The forbidden gap is 3.34 eV for K10Zn4Ge4S17 and 2.01 eV for K2HgSnSe4.